Q: What cohesive energy has been measured for Os (sublimation enthalpy at 298.15 K, 298 K)?
A: 790 kJ/mol.

Task: give the experimental result for B (atomisation enthalpy at 298 K, 298 K).
Answer: cohesive energy 590 kJ/mol

Task: give the experimental result for Mg(OH)2 (standard enthalpy of atomisation).
Answer: cohesive energy 2007 kJ/mol

Task: give the experimental result for Sn (white, sublimation enthalpy to atomic gas at 298 K, 298 K).
Answer: cohesive energy 301 kJ/mol

Q: What cohesive energy has been measured for Al (enthalpy of atomisation)?
A: 326.4 kJ/mol.

Q: What cohesive energy has been measured for Ni (enthalpy of atomisation at 298.15 K, 298.15 K)?
A: 429.7 kJ/mol.

Q: What cohesive energy has been measured for Y (sublimation enthalpy to atoms at 298 K, 298 K)?
A: 424.7 kJ/mol.

Q: What cohesive energy has been measured for Cr (enthalpy of atomization at 25 C, 298 K)?
A: 397 kJ/mol.